Experimental results

composition	superconducting temperature (measured) [K]
H0.33Nb0.67 (bcc)	7.28
Ti0.475Nb0.475Mo0.05 (annealed 1300 C, cold rolled)	8.3
La (β, face-centered cubic)	6
Al (bulk, at one atmosphere)	1.18
Tl	2.43
Tl2Ba2CaCu2O8 (film, c-axis oriented polycrystalline film, approximate Tc0)	102
YbBa2Cu3O7 (Yb-123, highest reported, oxygen content 7-δ)	89
B2Ir3Th (hP6 CaCu5 type)	2.09
Nb3Sn (Pm-3n, A15, before neutron irradiation)	18.1
(V0.86Zr0.14)3Si (Pm-3n, Cr3Si type)	8.8
Tl0.63K0.37Fe1.78Se2 (resistive midpoint; zero resistivity at 27.4 K)	28.4
Ba2Ca3Cu6O12 (Cu-2234, highest reported, optimized doping, nominal oxygen content)	113
YBa2Cu3O7	92
Nb0.6Pd0.4	1.6
Tl2Ba2CaCu2O8	115
ErRh4B4 (re-entrant, normal again below about 0.9 K)	8.7
K3C60 (powder, fcc)	18.5
SnMo6S8	11.7
Tm1.2Mo6Se8 (R-3, Chevrel)	6.3
K1.5Rb1.5C60	25.1
FeS (polycrystal, tetragonal)	4.3
LiMo6S8 (Chevrel)	5.5
Ti24Hf6Nb70	9.7
Ho(Rh0.85Ru0.15)4B4 (I41/acd, LuRu4B4 type)	6.3
Nb0.546Ti0.454 (30 wt% Ti alloy)	9.8
Tl (hexagonal)	2.39
Bi2Sr2Ca2Cu3O10 (orthorhombic, unspecified oxygen excess)	115
PrTi2Al20 (Fd-3m, in ferroquadrupole ordered phase)	0.2
Nb0.1Ti0.9 (arc-melted, not annealed)	4
HgBa2Ca4Cu5O12 (Hg-1245, oxygen content nominal)	110
YBa2Cu3O7 (film, electrodeposited on ZrO2, oxygen content nominal)	93
Y2O2Bi (polycrystal, nominal O content 1.9 per formula, excess O incorporated)	2.19